Laboratory data

When Cu (from interpolated thermal expansion measurements, 1356 K) is measured, the unit cell is a = 3.696 Å.
Researchers measured Cu7Hg6 (kolymite) and found that its unit cell is a = 9.418 Å.
Researchers measured Hg2Cl2 (low-temperature monoclinic) and found that its unit cell is a = 4.437 Å, b = 10.902 Å, c = 4.439 Å.
When Cu6Sn5 (η, near B8, superstructure cell) is measured, the unit cell is a = 20.95 Å, c = 25.43 Å.
When Sr1.273CoO3 (2H-BaNiO3-related composite structure, commensurate supercell approximation, 11 c1 = 7 c2) is measured, the unit cell is c = 27.9 Å.
Researchers measured ZnSe and found that its unit cell is a = 5.66 Å.
Researchers measured CuGa0.5In0.5S2 (F-43m, film, sphalerite, cubic sphalerite subcell, spray pyrolysis) and found that its unit cell is a = 5.5 Å.
When Ga2O3 (monoclinic, 300 K) is measured, the unit cell is a = 12.23 Å.
When UOs4B4 (I41/acd, LuRu4B4 type) is measured, the unit cell is a = 7.512 Å, c = 15.053 Å.
When La0.8Ca0.2Cr0.87Co0.1Fe0.03O3 (powder, orthorhombic perovskite) is measured, the unit cell is a = 5.516 Å, b = 7.772 Å, c = 5.481 Å.
Researchers measured CaIn2 (P63/mmc, CaIn2 type) and found that its unit cell is a = 4.9 Å, c = 7.75 Å.
When Rb0.05TiS2 (powder) is measured, the unit cell is a = 3.4 Å, c = 75.4 Å.
Researchers measured Be5Fe (ε cF24) and found that its unit cell is a = 5.88 Å.
Researchers measured PtS (P42/mmc, cooperite) and found that its unit cell is a = 3.465 Å, c = 6.104 Å.
When Mg1.0267Fe1.96Nb0.0133O4 (Fd-3m, ceramic, spinel, slowly cooled from 1200 C) is measured, the unit cell is a = 8.368 Å.
When Ca(Fe0.5Re0.5)O3 (perovskite type, orthorhombic) is measured, the unit cell is a = 5.41 Å, b = 7.69 Å, c = 5.53 Å.
Researchers measured Eu2(SO4)3(H2O)8 (alternative cell setting with beta 118.3 deg) and found that its unit cell is a = 20.3 Å, b = 6.76 Å, c = 13.53 Å.
When MoC (γ, hexagonal) is measured, the unit cell is a = 2.896 Å.
Researchers measured Pb9Sb8S21 (semseyite) and found that its unit cell is c = 24.435 Å.
When Sm0.5Ca0.5MnO3 (powder, orthorhombic perovskite, 298 K) is measured, the unit cell is a = 5.431 Å, b = 7.552 Å, c = 5.378 Å.
When Fe20C9 (orthorhombic) is measured, the unit cell is a = 9.06 Å, b = 15.69 Å, c = 7.93 Å.
When NaNbO3 (Pm-3m, cubic perovskite) is measured, the unit cell is a = 3.942 Å.
Researchers measured SiO2 (cristobalite) and found that its unit cell is a = 4.97 Å, c = 6.92 Å.
When Ca9Ni(PO4)6F2 (apatite) is measured, the unit cell is a = 9.364 Å, c = 6.87 Å.
When CdS (P63mc, film, wurtzite, nanocrystalline film on silicon nanopillar array, B-doped, B:Cd 0.1 in solution) is measured, the unit cell is a = 4.132 Å, c = 6.747 Å.
When Cr18Ni40Mo42 (P phase) is measured, the unit cell is a = 9.07 Å, b = 16.98 Å, c = 4.752 Å.
When Th3U(PO4)4P2O7 (powder) is measured, the unit cell is a = 12.816 Å, b = 10.4 Å, c = 7.043 Å.
Researchers measured La1.85Sr0.15CuO4 (I4/mmm) and found that its unit cell is a = 3.779 Å, b = 3.779 Å, c = 13.226 Å.
When Rh50Al44Cu6 (Pm-3m, CsCl-type B2) is measured, the unit cell is a = 2.97 Å.
When Li2Fe2(MoO4)3 (powder) is measured, the unit cell is a = 12.895 Å, b = 9.496 Å, c = 9.348 Å.
Researchers measured Ca(Ho0.5Nb0.5)O3 (monoclinic) and found that its unit cell is a = 4.02 Å, b = 4.02 Å, c = 4.02 Å.
When Ni2PSn (T5, Ni2PSn type) is measured, the unit cell is a = 12.825 Å.